Researchers measured Tl2Ba2CuO6 (orthorhombic Tl-2201, above room temperature in helium; oxygen content 6+delta, along b) and found that its linear thermal expansion coefficient is 12.5 10⁻⁶/K. Researchers measured NaI (12 K) and found that its linear thermal expansion coefficient is 1.33 10⁻⁶/K. When Al2O3 (ceramic, 99.6% alumina) is measured, the linear thermal expansion coefficient is 7.1 10⁻⁶/K. Researchers measured LaCo0.9Ni0.1O3 (in air, oxygen-deficient (O3-delta), 1073 to 1273 K) and found that its linear thermal expansion coefficient is 19.6 10⁻⁶/K. When B4C (ceramic, approximate) is measured, the linear thermal expansion coefficient is 5.73 10⁻⁶/K. Researchers measured C (diamond) and found that its linear thermal expansion coefficient is 1.3 10⁻⁶/K. When ZnS (β) is measured, the linear thermal expansion coefficient is 6.8 10⁻⁶/K. When Al (polycrystal, commercial purity, 99.5-99.7% Al) is measured, the linear thermal expansion coefficient is 24 10⁻⁶/K. When Ga2O3 (β, along [100], 298 K) is measured, the linear thermal expansion coefficient is 2.92 10⁻⁶/K. Researchers measured CaAl12O19 (hexagonal) and found that its linear thermal expansion coefficient is 8 10⁻⁶/K. Researchers measured Na (200 K) and found that its linear thermal expansion coefficient is 65 10⁻⁶/K. Researchers measured U (beta, tetragonal high-temperature phase, along c) and found that its linear thermal expansion coefficient is 5 10⁻⁶/K. Researchers measured Au (commercially pure) and found that its linear thermal expansion coefficient is 14 10⁻⁶/K. Researchers measured Cr (500 K) and found that its linear thermal expansion coefficient is 9 10⁻⁶/K. Researchers measured Mn (α, 980 K) and found that its linear thermal expansion coefficient is 49 10⁻⁶/K. When Re (293 to 773 K) is measured, the linear thermal expansion coefficient is 6.66 10⁻⁶/K. Researchers measured KBr (Fm-3m, rock-salt, 5 K) and found that its linear thermal expansion coefficient is 0.012 10⁻⁶/K. When HfMo2O8 (trigonal, along a, 298 to 473 K) is measured, the linear thermal expansion coefficient is -3.1 10⁻⁶/K. Researchers measured SiC and found that its linear thermal expansion coefficient is 6.08 10⁻⁶/K. Researchers measured LiNbO3 (trigonal, along c) and found that its linear thermal expansion coefficient is 2 10⁻⁶/K. Researchers measured CdS (along c, 298 K) and found that its linear thermal expansion coefficient is 2.1 10⁻⁶/K. Researchers measured La0.2Sr0.8Al0.6Ta0.4O3 and found that its linear thermal expansion coefficient is 8.2 10⁻⁶/K. Researchers measured Nb (Im-3m, bcc, 291 to 1073 K) and found that its linear thermal expansion coefficient is 7.72 10⁻⁶/K. Researchers measured Pt0.678Rh0.322 (273 to 983 K) and found that its linear thermal expansion coefficient is 10.9 10⁻⁶/K. Researchers measured Os (293 to 313 K) and found that its linear thermal expansion coefficient is 4.6 10⁻⁶/K. Researchers measured SiC (ceramic, α, sintered) and found that its linear thermal expansion coefficient is 4.1 10⁻⁶/K. When SiO2 (quartz, 293 K) is measured, the linear thermal expansion coefficient is 13 10⁻⁶/K. Researchers measured Ag (fcc, 800 K) and found that its linear thermal expansion coefficient is 23.1 10⁻⁶/K. Researchers measured AlSb (polycrystal, 194 K) and found that its linear thermal expansion coefficient is 3.37 10⁻⁶/K. When CaMgSi2O6 (diopside, along c) is measured, the linear thermal expansion coefficient is 5.7 10⁻⁶/K. Researchers measured Al6Si2O13 (Pbam, mullite) and found that its linear thermal expansion coefficient is 5.3 10⁻⁶/K. Researchers measured Cu3Sn (ε, orthorhombic) and found that its linear thermal expansion coefficient is 19 10⁻⁶/K.